Measured properties

[measured] CuI (cubic (Td), direct): band gap = 3.1 eV
[measured] GaSb (direct): band gap = 0.8 eV
[measured] AlN (direct, approximate, 298 K): band gap = 6.0 eV
[measured] PbS (rock salt, direct, 300 K): band gap = 0.4 eV
[measured] ZnIn2Te4 (indirect, unpolarized reflection, 300 K): band gap = 1.4 eV
[measured] CdTe (direct, 300 K): band gap = 1.5 eV
[measured] Cu2GeSe3 (Imm2, direct): band gap = 0.8 eV
[measured] CuPbAsS3 (295 K): band gap = 1.3 eV
[measured] AlSb (zincblende, indirect, T up to about 10 K, 10 K): band gap = 1.7 eV
[measured] HfO2 (nominal reported gap): band gap = 5.8 eV
[measured] ZnS (300 K): band gap = 3.6 eV
[measured] Si (type II clathrate, direct): band gap = 1.9 eV
[measured] MgO: band gap = 8.0 eV
[measured] ZnSe (direct, near 0 K, 0 K): band gap = 2.8 eV
[measured] Cu2S (γ, bulk sample, transmission and reflection, 300 K): band gap = 1.2 eV
[measured] Ag2CO3 (monoclinic): band gap = 2.5 eV